Reported measurements

Researchers measured Sn (Fd-3m, α, 90 K) and found that its zone-centre LO phonon is 6 THz. When AlP is measured, the zone-centre LO phonon is 15.03 THz. When Sn (Fd-3m, α (gray tin), TO and LO degenerate at zone centre, 90 K) is measured, the zone-centre LO phonon is 6 THz. When GaAs (photoexcited, 1e18 carriers per cm3) is measured, the zone-centre LO phonon is 8.8 THz. When BeO is measured, the zone-centre LO phonon is 32.7 THz. When Ge (diamond) is measured, the zone-centre LO phonon is 9.02 THz. When Si (degenerate LO and TO at zone centre) is measured, the zone-centre LO phonon is 15.5 THz. Researchers measured RbBr and found that its zone-centre LO phonon is 3.804 THz. When C is measured, the zone-centre LO phonon is 39.96 THz. When C (Fd-3m, diamond, degenerate LO-TO mode) is measured, the zone-centre LO phonon is 39.9 THz. Researchers measured C (Fd-3m, diamond) and found that its zone-centre LO phonon is 39.9 THz. When InAs (F-43m, zincblende) is measured, the zone-centre LO phonon is 7.01 THz.